{"formula": "AgAlS2 (I-42d, chalcopyrite)", "source": "experimental", "unit cell": "a = 5.695 Å, c = 10.26 Å"}